Experiments find that Bi (200 K) has a thermal conductivity of 9.7 W/(m K).

Experiments find that B (100 K) has a thermal conductivity of 211 W/(m K).

Experiment gives BaSn(BO3)2 (R-3, ceramic, dolomite type) a thermal conductivity of 5.3 W/(m K).

Experiments find that Al (76 K) has a thermal conductivity of 420 W/(m K).

Experiment gives C (Fd-3m, film, diamond, CVD, 298 K) a thermal conductivity of 2100 W/(m K).

Experiments find that B (373 K) has a thermal conductivity of 22 W/(m K).

Experiments find that MgO (ceramic, corrected to zero porosity, 673 K) has a thermal conductivity of 16 W/(m K).

Experiments find that Cd (in the basal plane, 300 K) has a thermal conductivity of 104 W/(m K).

Experiment gives Fe1.9Ir0.1V0.8Ti0.2Al (total) a thermal conductivity of 7 W/(m K).

Experiment gives V (200 K) a thermal conductivity of 32 W/(m K).

Experiments find that Au (573 K) has a thermal conductivity of 305 W/(m K).

Experiments find that ZnO (P63mc, wurtzite, approximate, 1000 K) has a thermal conductivity of 10 W/(m K).

Experiment gives Cs (purest specimen, impurity-sensitive, 20 K) a thermal conductivity of 61 W/(m K).

Experiments find that Ar (solid, free-standing crystal, 71 K) has a thermal conductivity of 0.29 W/(m K).

Experiment gives Sc1.94Yb0.06O3 (Ia-3, bixbyite, doped with 3% Yb, 303 K) a thermal conductivity of 6.6 W/(m K).

Experiment gives Al (99.9% purity) a thermal conductivity of 225 W/(m K).

Experiment gives C (diamond, type I) a thermal conductivity of 900 W/(m K).

Experiments find that Al2O3 (polycrystal, bulk, dense) has a thermal conductivity of 36 W/(m K).

Experiments find that Bi0.88Sb0.12 (lattice part, electronic part separated using magnetic field, along c, 80 K) has a thermal conductivity of 1.5 W/(m K).

Experiment gives Cu0.89Al0.11 (composition converted from wt%, 293 K) a thermal conductivity of 82 W/(m K).

Experiments find that TiC (298 K) has a thermal conductivity of 33 W/(m K).

Experiment gives TiO2 (polycrystal, 400 K) a thermal conductivity of 7 W/(m K).

Experiments find that VB2 (1273 K) has a thermal conductivity of 42 W/(m K).

Experiment gives Al2O3 (ceramic, 99.9% Al2O3, translucent, 293 K) a thermal conductivity of 40 W/(m K).